Researchers measured Fe (Fm-3m, γ, fcc, 1440 K) and found that its unit cell is a = 3.666 Å.
When InSe (R3m, γ-GaSe type) is measured, the unit cell is c = 24.85 Å.
Researchers measured OsTe2 (Pa-3, C2 (pyrite type)) and found that its unit cell is a = 6.37 Å.
Researchers measured U3O7 (γ) and found that its unit cell is a = 5.41 Å, c = 5.49 Å.
When TlSr2CaCu2O7 (P4/mmm, tetragonal) is measured, the unit cell is a = 3.805 Å, c = 12.14 Å.
When EuAl4 (I4/mmm, BaAl4 type) is measured, the unit cell is a = 4.396 Å, c = 11.17 Å.
When ReSi1.75 is measured, the unit cell is a = 3.139 Å, b = 3.12 Å, c = 7.67 Å.
Researchers measured Cs2MnCl4(H2O)2 (triclinic cell) and found that its unit cell is a = 5.74 Å, b = 6.66 Å, c = 7.27 Å.
Researchers measured K2VF6 (P63mc, hexagonal K2MnF6 type) and found that its unit cell is a = 5.79 Å, c = 9.34 Å.
When U (β, tetragonal, high-temperature phase) is measured, the unit cell is a = 10.76 Å, c = 5.66 Å.
Researchers measured BaS3 (orthorhombic D0_17 type) and found that its unit cell is a = 8.34 Å, b = 9.66 Å.
Researchers measured V1.54B50 (tetragonal) and found that its unit cell is a = 8.824 Å, c = 5.072 Å.
When DyCo3H1.75 (R-3m, powder, PuNi3 type) is measured, the unit cell is a = 4.988 Å, c = 26.8 Å.
Researchers measured Mg6Cr2(CO3)(OH)16(H2O)4 (P63/mmc, barbertonite) and found that its unit cell is a = 6.2 Å, c = 15.6 Å.
When CdS (F-43m, zincblende) is measured, the unit cell is a = 5.818 Å.
Researchers measured CoNH4PO4(H2O) and found that its unit cell is b = 8.85 Å, c = 4.805 Å.
Researchers measured HAl(UO2)4(PO4)4(H2O)16 (sabugalite, tetragonal) and found that its unit cell is c = 19.3 Å.
Researchers measured Ag5Ba (hP6) and found that its unit cell is a = 5.72 Å.
Researchers measured Ga0.12Bi1.8Fe1.08SbO7 (Fd-3m, pyrochlore) and found that its unit cell is a = 10.443 Å.
Researchers measured SmS0.3Sb0.7 (298 K) and found that its unit cell is a = 6.145 Å.
When Co (α, hP2, 298 K) is measured, the unit cell is a = 2.507 Å, c = 4.069 Å.
When La3CrS6 (orthorhombic) is measured, the unit cell is a = 13.56 Å, b = 16.85 Å, c = 4.26 Å.
When ReAl6 (MnAl6 type, Ccmm setting) is measured, the unit cell is a = 6.59 Å, b = 7.61 Å, c = 9.02 Å.
When PtP2 (Pa-3, C2 (pyrite type)) is measured, the unit cell is a = 5.69 Å.